{"formula": "Bi0.73Ba0.27Fe0.69Zn0.02Ti0.29O3 (ceramic, perovskite, Mn-doped, poled, 298 K)", "source": "experimental", "piezoelectric coefficient d33 [pC/N]": 145}
{"formula": "AlN (P63mc, wurtzite)", "source": "experimental", "piezoelectric coefficient d33 [pC/N]": 5.5}
{"formula": "PbNb2O6 (ceramic, poled, along poling direction)", "source": "experimental", "piezoelectric coefficient d33 [pC/N]": 85}
{"formula": "AgGaGe2.2S1.6Se4.8 (effective coefficient, 302 K)", "source": "experimental", "piezoelectric coefficient d33 [pC/N]": 21.9}
{"formula": "PbZn0.3Nb0.6Ti0.1O3 (ceramic)", "source": "experimental", "piezoelectric coefficient d33 [pC/N]": 200}
{"formula": "AgGaGe2Se6", "source": "experimental", "piezoelectric coefficient d33 [pC/N]": 27}
{"formula": "Bi3.887Ti2.866W0.146O12 (ceramic, Fe2O3 added, before 500 °C exposure, 298 K)", "source": "experimental", "piezoelectric coefficient d33 [pC/N]": 14}
{"formula": "BaBi4Ti4O15 (ceramic, orthorhombic Aurivillius, 298 K)", "source": "experimental", "piezoelectric coefficient d33 [pC/N]": 7}
{"formula": "BaTiO3 (ceramic, fine-grained, conventional sintering)", "source": "experimental", "piezoelectric coefficient d33 [pC/N]": 405}
{"formula": "C3N4 (graphitic, approximate, 2D nanosheets, out-of-plane, along c)", "source": "experimental", "piezoelectric coefficient d33 [pC/N]": 1.4}
{"formula": "PbZr0.965Ti0.035O3 (ceramic, poled, doped with 1 mol% Nb2O5, metastable ferroelectric state)", "source": "experimental", "piezoelectric coefficient d33 [pC/N]": 65}
{"formula": "PbTi0.45Zr0.55O3 (ceramic)", "source": "experimental", "piezoelectric coefficient d33 [pC/N]": 130}
{"formula": "K0.38Na0.52Li0.04Nb0.86Ta0.10Sb0.04O2.97 (ceramic)", "source": "experimental", "piezoelectric coefficient d33 [pC/N]": 195}
{"formula": "GaN (film, effective, converse effect, MBE film)", "source": "experimental", "piezoelectric coefficient d33 [pC/N]": 2.13}
{"formula": "(Pb0.94Sr0.06)(Ti0.47Zr0.53)O3 (ceramic, perovskite, poled, 298 K)", "source": "experimental", "piezoelectric coefficient d33 [pC/N]": 289}
{"formula": "Bi2.75Nd0.25Ti1.5W0.5O9 (ceramic, orthorhombic Aurivillius m=2, poled at 35 kV/cm)", "source": "experimental", "piezoelectric coefficient d33 [pC/N]": 10}